Values from experiment

composition, source, heat of fusion [kJ/mol]
Pb (fcc), measured, 4.8
Na2MoO4, measured, 22
Tb (β), measured, 11
Na2Ti3O7, measured, 155